Measured properties

Q: What refractive index has been measured for CsCl (Fm-3m, at 656 nm, rock-salt, high-temperature phase)?
A: 1.531.

Task: give the experimental result for Ca10B2Si8O29(H2O)12 (at 589 nm, oyelite, middle principal value).
Answer: refractive index 1.606

Task: give the experimental result for NaBePO4 (at 589 nm, beryllonite, mean index, approximate).
Answer: refractive index 1.55

Task: give the experimental result for Ca4Al2O6Br2(H2O)10 (at 589 nm, in the basal plane).
Answer: refractive index 1.556

Q: What refractive index has been measured for Ba(UO2)4(PO4)2(OH)4(H2O)8 (at 589 nm, bergenite, approximate value, middle principal value)?
A: 1.69.

Task: give the experimental result for Rb4Ce(SO4)4(H2O)2 (at 589 nm, middle principal value).
Answer: refractive index 1.561

Q: What refractive index has been measured for CaWO4 (at 589 nm, scheelite, single value)?
A: 1.92.

Q: What refractive index has been measured for (NaAlSiO4)3CaCO3H2O (at 589 nm, cancrinite, natural, 2.74 wt% K2O, in the basal plane)?
A: 1.524.

Task: give the experimental result for PbO (at 589 nm, massicot, orthorhombic).
Answer: refractive index 2.61

Task: give the experimental result for HNaNH4PO4(H2O)4 (at 589 nm, middle principal value).
Answer: refractive index 1.442

Task: give the experimental result for GaAs.
Answer: refractive index 3.37

Task: give the experimental result for LiNbO3 (at 515 nm).
Answer: refractive index 2.3

Task: give the experimental result for Si3N4 (amorphous, film, visible range).
Answer: refractive index 1.97

Task: give the experimental result for AlF3 (at 589 nm).
Answer: refractive index 1.38

Q: What refractive index has been measured for LiNbO3 (at 632.8 nm, epitaxial sputtered film on C-plane sapphire)?
A: 2.32.

Task: give the experimental result for CdS (at 620 nm).
Answer: refractive index 2.5

Task: give the experimental result for MgF2 (at 1014 nm, greatest principal value).
Answer: refractive index 1.3855

Task: give the experimental result for SrO (at 589 nm, cubic).
Answer: refractive index 1.871

Q: What refractive index has been measured for Zn2Mn4O8(H2O) (I41/amd, at 589 nm, hydrohetaerolite, in the basal plane)?
A: 2.26.

Q: What refractive index has been measured for AgCl (infrared)?
A: 2.

Q: What refractive index has been measured for Al2O3 (sapphire, visible)?
A: 1.77.

Task: give the experimental result for BAsO4 (at 589 nm, tetragonal).
Answer: refractive index 1.68

Q: What refractive index has been measured for Co (at 633 nm, along c)?
A: 2.26.

Task: give the experimental result for CsFe(SeO4)2(H2O)12 (at 589 nm).
Answer: refractive index 1.512